Values from experiment

Au (fcc, for Au-Au, 971 K) was studied experimentally, and its bond length equals 2.9112 Å.
As measured, Ti (Im-3m, β, bcc, for Ti-Ti, 1173 K) is found to have a bond length of 2.863 Å.
As measured, As (R-3m, rhombohedral arsenic structure (A7), intralayer distance, for As-As) is found to have a bond length of 2.51 Å.
In (face-centred tetragonal, for In-In) was studied experimentally, and its bond length equals 3.24 Å.
U (Cmcm, α, orthorhombic A20, for U-U, 298 K) was studied experimentally, and its bond length equals 2.754 Å.
MnF2 (shortest in octahedron, for Mn-F) was studied experimentally, and its bond length equals 2.1 Å.
La (P63/mmc, A3 (hexagonal closest-packed), for La-La) was studied experimentally, and its bond length equals 3.727 Å.
YFe2 (Fd-3m, C15 Laves, for Y-Y) was studied experimentally, and its bond length equals 3.18 Å.
As measured, Tm (for Tm-Tm) is found to have a bond length of 3.453 Å.
HfSiO4 (I41/amd, hafnon, for Si-O) was studied experimentally, and its bond length equals 1.61 Å.
Cd (distorted hcp, for Cd-Cd) was studied experimentally, and its bond length equals 2.98 Å.
In2Mo6Te6 (P63/m, powder, Tl2Mo6Se6 type, shortest of the Mo-chalcogen distances, for Mo-Te) was studied experimentally, and its bond length equals 2.72 Å.
K2MgF4 (for Mg-F) was studied experimentally, and its bond length equals 1.99 Å.
K3(WOS3)Cl (average W-S bond in WOS3 anion, for W-S) was studied experimentally, and its bond length equals 2.2 Å.
As measured, InSe (R3m, rhombohedral, for In-In) is found to have a bond length of 2.77 Å.
(NH4)2CuBr4(H2O)2 (tetragonal, for Cu-Br) was studied experimentally, and its bond length equals 2.46 Å.
Zn2SnO4 (Fd-3m, spinel, for Zn-O) was studied experimentally, and its bond length equals 2.03 Å.
As measured, Ba0.99Eu0.01Sc2Si3O10 (P21/m, powder, BaGd2Si3O10 type, average over ScO6 octahedron, for Sc-O, 295 K) is found to have a bond length of 2.16 Å.
CaAl2Si2O8 (P-1, anorthite, mean of T1ozo site, for Al-O) was studied experimentally, and its bond length equals 1.758 Å.
As measured, Ar (fcc, for Ar-Ar, 0 K) is found to have a bond length of 3.75 Å.
As measured, SiO2 (quartz, for Si-O) is found to have a bond length of 1.607 Å.
As measured, TiO2 (Pbca, brookite, Ti-O(IIc) bond, for Ti-O, 553 K) is found to have a bond length of 1.928 Å.
Be3Al2Si6O18 (beryl, mean over octahedral site, for Al-O) was studied experimentally, and its bond length equals 1.906 Å.
As measured, LaCrO3 (perovskite, Cr-O2, shorter, for Cr-O) is found to have a bond length of 1.967 Å.
YBa2Cu3O7 (Cu(2)-O(4), for Cu-O) was studied experimentally, and its bond length equals 1.96 Å.
As measured, Be3Al2Si6O18 (beryl, mean over octahedral Al site, for Al-O) is found to have a bond length of 1.903 Å.
As measured, GdAl3 (P63/mmc, powder, Ni3Sn type, for Al-Al) is found to have a bond length of 2.75 Å.
KClO3 (mean of 9 K-O, for K-O) was studied experimentally, and its bond length equals 2.91 Å.
As measured, Fe0.5Ni0.5As2 (Pnnm, marcasite/loellingite type, four of the six cation-anion bonds, for (Fe,Ni)-As, 298 K) is found to have a bond length of 2.367 Å.
As measured, FeS (P63/mmc, NiAs type, for Fe-S) is found to have a bond length of 2.49 Å.
As measured, MoO2 (distorted rutile, short distance of alternating Mo-Mo pairs, for Mo-Mo) is found to have a bond length of 2.5106 Å.
La1.5Ba1.5Cu3O7.33 (P4/mmm, ceramic, tetragonal, Cu(1)-O(1), shortest to fully occupied O site, for Cu-O, 298 K) was studied experimentally, and its bond length equals 1.826 Å.